compound, source, ordered moment [μB]
"Fe2O3 (α, for Fe)", measured, 5
"YBa2Cu3O6 (tetragonal, Cu(2) plane site, for Cu)", measured, 0.64
ErFe3(BO3)4 (for Er), measured, 5.1
"BaFe2As2 (orthorhombic, approximate value, for Fe)", measured, 0.8
"Ni (fcc, for Ni, 0 K)", measured, 0.6
"Ce2Fe14BH3.7 (P42/mnm, 8j1 site, for Fe, 30 K)", measured, 2
Fe2(MoO4)3 (for Fe), measured, 4.3
"FeRh (Pm-3m, CsCl type, ferromagnetic state above 320 K, near-equiatomic, for Fe)", measured, 3.2
"Y2Fe14BH3.6 (P42/mnm, 8j1 site, for Fe, 10 K)", measured, 2.4
"Nd2Mo2O7 (pyrochlore, approximate, for Nd)", measured, 1.5
"PrFeO3 (powder, for Fe, along a, 293 K)", measured, 3.7
"NaCrS2 (powder, for Cr)", measured, 2.5
"Nd3Co11B4 (P6/mmm, 2c site, for Co, 2 K)", measured, 1.7
"Mn3NiN (Pm-3m, cubic, for Mn, 77 K)", measured, 0.98
RbFeCl3(H2O)2 (for Fe), measured, 3.9
"MnS (Fm-3m, α, halite, for Mn)", measured, 4.5
"PrNi2B2C (for Pr, along [110], 1.5 K)", measured, 0.81
"Y2Fe14BH3.6 (P42/mnm, 4e site, for Fe, 10 K)", measured, 1.8
"Fe0.6Ni0.4 (polycrystal, disordered, for Ni, 298 K)", measured, 0.83
"TbCo2B2 (incommensurate phase, for Tb, 14 K)", measured, 2.5
"Ni2MnGa (Fm-3m, L2_1, for Mn)", measured, 3.9
"ErRh4B4 (tetragonal, long-range ordered component, for Er)", measured, 5.6
"URu2Si2 (small-moment antiferromagnetic state, for U, along c)", measured, 0.037
"Mn0.32Pd0.68 (I4/mmm, powder, MnPd3-type long-period superlattice, antiparallel to nearest Mn moments, for Pd)", measured, 0.2